Experimental results

Researchers measured PbZr0.52Ti0.48O3 (approximate) and found that its spontaneous polarisation is 25 μC/cm².

When LiH3(SeO3)2 (Pc, 293 K) is measured, the spontaneous polarisation is 15 μC/cm².

When HoMnO3 (hexagonal, along c) is measured, the spontaneous polarisation is 5.6 μC/cm².

When BiFeO3 (film, epitaxial film on 111 SrTiO3/rutile TiO2/GaN, approximate) is measured, the spontaneous polarisation is 90 μC/cm².

When La2Ti2O7 is measured, the spontaneous polarisation is 5 μC/cm².

Researchers measured Pb0.94La0.06(Zr0.65Ti0.35)0.985O3 (ceramic, rhombohedral perovskite, PLZT 6/65/35) and found that its spontaneous polarisation is 45 μC/cm².

When K3Li2Nb5O15 (tungsten bronze, approximate) is measured, the spontaneous polarisation is 22 μC/cm².

Researchers measured KH2PO4 and found that its spontaneous polarisation is 5.3 μC/cm².